Values from experiment

Experiment gives Al2SiO5 (Pnma, at 589 nm, sillimanite, mean over optical directions) a refractive index of 1.666. Experiment gives NH4H2PO4 (at 623.4 nm, tetragonal, along c, 298 K) a refractive index of 1.4775. Experiments find that NaAl3(PO4)2(OH)4 (at 589 nm, brazilianite, mean of principal indices) has a refractive index of 1.612. Experiments find that NaCN (at 590 nm) has a refractive index of 1.45.